Measured properties

## CrH (hcp)
Measured results
unit cell: a = 2.73 Å

## CoF2 (P42/mnm, C4 (rutile) type)
Measured results
unit cell: a = 4.71 Å, c = 3.2 Å

## GdBa2Cu3O7
Measured results
unit cell: a = 3.85 Å, b = 3.9 Å, c = 11.73 Å

## BaUO3 (perovskite)
Measured results
unit cell: a = 4.4 Å

## K2OsO4(H2O)2 (I4/m, tetragonal)
Measured results
unit cell: a = 5.6 Å, c = 9.48 Å

## FeMg2O2(BO3) (ludwigite)
Measured results
unit cell: c = 3.05 Å

## Zr2Si (tetragonal)
Measured results
unit cell: a = 6.61 Å

## CeAg0.6Al3.4 (I4/mmm, CaZn2Al2 type)
Measured results
unit cell: a = 4.32 Å, c = 11.05 Å

## AgFe2S3 (sternbergite)
Measured results
unit cell: a = 6.61 Å, b = 11.64 Å, c = 12.67 Å

## CsBe4(BO3)3
Measured results
unit cell: a = 8.39 Å, b = 13.37 Å, c = 6.44 Å

## IrAs3 (Im-3, skutterudite, 298 K)
Measured results
unit cell: a = 8.47 Å

## NiAl (Pm-3m, CsCl type)
Measured results
unit cell: a = 2.86 Å

## K2NaAlF6 (Fm-3m, cubic elpasolite)
Measured results
unit cell: a = 8.12 Å

## NiCl2(H2O)4 (P4/mmm, tetragonal)
Measured results
unit cell: a = 6.62 Å, c = 13.23 Å

## ZnK2(PO3)4
Measured results
unit cell: a = 11.12 Å, b = 12.55 Å, c = 7.68 Å

## LiTaO3 (powder, doped with 0.05 mol% Fe2O3, melt Li/Ta 0.951)
Measured results
unit cell: a = 5.16 Å, c = 13.79 Å

## TiAl3 (I4/mmm, ε(l), low-temperature TiAl3)
Measured results
unit cell: a = 3.88 Å

## Hg3Li (P63/mmc, Ni3Sn type)
Measured results
unit cell: a = 6.24 Å, c = 4.79 Å

## ZrGe (orthorhombic)
Measured results
unit cell: a = 7.08 Å, b = 3.9 Å, c = 5.4 Å

## Ir2Sc (Fd-3m, C15)
Measured results
unit cell: a = 7.35 Å

## Yb (Im-3m, bcc, high-temperature form, above 798 C)
Measured results
unit cell: a = 4.44 Å

## Al2O3 (R-3c, α, rhombohedral)
Measured results
unit cell: a = 4.76 Å, c = 12.98 Å

## Mo2C (α, orthorhombic, nominal composition Mo0.65C0.35)
Measured results
unit cell: a = 4.74 Å, b = 6.02 Å, c = 5.22 Å

## CdGaInS4 (hexagonal)
Measured results
unit cell: a = 3.92 Å, c = 12.72 Å

## AuCu (AuCu(II), orthorhombic, subcell of long-period superstructure)
Measured results
unit cell: a = 3.96 Å, b = 3.97 Å, c = 3.68 Å

## MgAg0.8Zn1.2 (Fd-3m, MgCu2 type (C15))
Measured results
unit cell: a = 7.46 Å

## Nb5Se8Cl10 (monoclinic)
Measured results
unit cell: a = 9.37 Å, b = 12.67 Å, c = 7.58 Å

## K2Ca4Al2Be4Si24O60(H2O) (P6/mcc, milarite)
Measured results
unit cell: a = 10.41 Å, c = 13.82 Å

## Cs3Re3Cl12
Measured results
unit cell: a = 14.06 Å, b = 14 Å, c = 10.69 Å

## Li0.5Fe2.5O4 (spinel, slowly cooled)
Measured results
unit cell: a = 8.31 Å

## USnIr (P-62m, Fe2P type)
Measured results
unit cell: a = 7.38 Å, c = 4.01 Å

## MnN (θ, tetragonally distorted rocksalt, bulk, 298 K)
Measured results
unit cell: a = 4.26 Å